Measured properties

Task: give the experimental result for BaSnO3 (Pm-3m, ceramic, cubic perovskite, 273 to 593 K).
Answer: linear thermal expansion coefficient 9.3 10⁻⁶/K

Task: give the experimental result for Ge (200 K).
Answer: linear thermal expansion coefficient 5 10⁻⁶/K

Task: give the experimental result for Ti (P63/mmc, α (cph), along c, 298 to 973 K).
Answer: linear thermal expansion coefficient 10.65 10⁻⁶/K

Q: What linear thermal expansion coefficient has been measured for Cu0.53Ni0.47 (300 K)?
A: 16 10⁻⁶/K.

Task: give the experimental result for SrF2.
Answer: linear thermal expansion coefficient 15.8 10⁻⁶/K

Q: What linear thermal expansion coefficient has been measured for KI (cubic, 75 K)?
A: 28.5 10⁻⁶/K.

Q: What linear thermal expansion coefficient has been measured for ZrO2 (tetragonal)?
A: 10.4 10⁻⁶/K.

Task: give the experimental result for Cr0.964Si0.036 (98Cr-2Si by weight, well-annealed, provisional values, 293 K).
Answer: linear thermal expansion coefficient 6.5 10⁻⁶/K

Task: give the experimental result for AgCl (chlorargyrite, 298 K).
Answer: linear thermal expansion coefficient 32.8 10⁻⁶/K

Task: give the experimental result for Fe (974 K).
Answer: linear thermal expansion coefficient 16.17 10⁻⁶/K

Q: What linear thermal expansion coefficient has been measured for SiO2 (tridymite, well-ordered tridymite S, after H3PO4 treatment, mean over axes, 773 to 873 K)?
A: 62 10⁻⁶/K.

Q: What linear thermal expansion coefficient has been measured for Ni (473 K)?
A: 15 10⁻⁶/K.

Q: What linear thermal expansion coefficient has been measured for Be (polycrystal, vacuum hot-pressed, hot extruded, 293 to 700 K)?
A: 14.9 10⁻⁶/K.

Task: give the experimental result for Fe (Im-3m, ferrite, ferrite constituent of cast iron, 273 to 373 K).
Answer: linear thermal expansion coefficient 12.5 10⁻⁶/K

Q: What linear thermal expansion coefficient has been measured for ZrSiO4 (tetragonal, along c, 573 to 1173 K)?
A: 6.2 10⁻⁶/K.

Task: give the experimental result for Au (typical value, moderate temperatures).
Answer: linear thermal expansion coefficient 14 10⁻⁶/K

Task: give the experimental result for Al2O3 (ceramic, 99.5% pure, density 3.86 g/cm3, 298 to 473 K).
Answer: linear thermal expansion coefficient 6.9 10⁻⁶/K

Task: give the experimental result for Sn (β, along c, 298 K).
Answer: linear thermal expansion coefficient 30.9 10⁻⁶/K

Task: give the experimental result for Ru (along c, 623 K).
Answer: linear thermal expansion coefficient 10.5 10⁻⁶/K

Q: What linear thermal expansion coefficient has been measured for ZnO (P63mc, wurtzite, along c, 700 K)?
A: 4.26 10⁻⁶/K.

Task: give the experimental result for MgO.
Answer: linear thermal expansion coefficient 9 10⁻⁶/K

Task: give the experimental result for In (along c, 300 K).
Answer: linear thermal expansion coefficient -16.2 10⁻⁶/K

Task: give the experimental result for Be (in the basal plane, 600 K).
Answer: linear thermal expansion coefficient 18.3 10⁻⁶/K

Q: What linear thermal expansion coefficient has been measured for Al2O3 (sapphire, along c, 300 K)?
A: 5 10⁻⁶/K.

Task: give the experimental result for LaAlO3 (trigonal perovskite).
Answer: linear thermal expansion coefficient 12.6 10⁻⁶/K

Q: What linear thermal expansion coefficient has been measured for Pb (500 K)?
A: 32.1 10⁻⁶/K.

Task: give the experimental result for Sn (white, 273 to 373 K).
Answer: linear thermal expansion coefficient 23 10⁻⁶/K

Task: give the experimental result for TiB2 (293 to 1623 K).
Answer: linear thermal expansion coefficient 6.4 10⁻⁶/K

Task: give the experimental result for Ti0.884Zr0.116 (well-annealed alloy, provisional value, 400 K).
Answer: linear thermal expansion coefficient 8.8 10⁻⁶/K

Q: What linear thermal expansion coefficient has been measured for Ce (fcc)?
A: 6.3 10⁻⁶/K.

Q: What linear thermal expansion coefficient has been measured for SiO2 (amorphous, 99.9% pure silica)?
A: 0.55 10⁻⁶/K.

Q: What linear thermal expansion coefficient has been measured for Cu (at 273 or 293 K)?
A: 16.7 10⁻⁶/K.